{"formula": "Fe0.0102WO3 (relative to Fe metal, for Fe, 300 K)", "source": "experimental", "isomer shift [mm/s]": 1.2}
{"formula": "AuSc (against Pt source, for Au, 4.2 K)", "source": "experimental", "isomer shift [mm/s]": 6.2}
{"formula": "Ba2FeMoO6 (polycrystal, cubic double perovskite, against metallic iron; Fe on ordered site, annealed 1300 C, for Fe, 10 K)", "source": "experimental", "isomer shift [mm/s]": 0.88}
{"formula": "MgFeSiO4 (Pnma, powder, olivine, Fe2+ at M2, against alpha-Fe at room temperature, annealed at 650 C, for Fe, 573 K)", "source": "experimental", "isomer shift [mm/s]": 0.99}
{"formula": "Pt0.3Cu0.7 (195Pt 130 keV transition, relative to Pt metal, for Pt, 4.2 K)", "source": "experimental", "isomer shift [mm/s]": -0.72}
{"formula": "Fe0.724Mn0.276 (polycrystal, γ, relative to α-Fe at 298 K, for Fe, 298 K)", "source": "experimental", "isomer shift [mm/s]": -0.09}
{"formula": "TeF4 (relative to I-125 in Cu source, for Te)", "source": "experimental", "isomer shift [mm/s]": 0.4}
{"formula": "Mg0.12Fe0.85Ca0.02SiO3 (orthopyroxene, against metallic iron, Fe2+ at M2 site, for Fe, 77 K)", "source": "experimental", "isomer shift [mm/s]": 1.3}
{"formula": "FeI2(NH3)6 (relative to iron metal, for Fe, 298 K)", "source": "experimental", "isomer shift [mm/s]": 1}
{"formula": "(NH4)2SbF5 (relative to InSb, for Sb)", "source": "experimental", "isomer shift [mm/s]": -4}
{"formula": "Fe3O4 (Fd-3m, powder, magnetite, against α-Fe at 298 K; site A, possibly non-stoichiometric, for Fe, 298 K)", "source": "experimental", "isomer shift [mm/s]": 0.3}
{"formula": "FeZnF5(H2O)2 (relative to metallic Fe, for Fe, 195 K)", "source": "experimental", "isomer shift [mm/s]": 0.51}